Reported measurements

By experiment, one obtains for Dy (P63/mmc, hcp, 295 K) a resistivity of 90.9 μΩ cm.

By experiment, one obtains for Ti (298 K) a resistivity of 48 μΩ cm.

By experiment, one obtains for Pu (ideal, residual resistivity subtracted, 150 K) a resistivity of 153 μΩ cm.

By experiment, one obtains for Ba (Im-3m, bcc, extra high purity) a resistivity of 30 μΩ cm.

By experiment, one obtains for Mo2B5 (293 K) a resistivity of 18 μΩ cm.

By experiment, one obtains for Bi (293 K) a resistivity of 112 μΩ cm.

Measurements on Sm (298 K) yield a resistivity of 88 μΩ cm.

Measurements on Ni (residual resistivity subtracted, 295 K) yield a resistivity of 7 μΩ cm.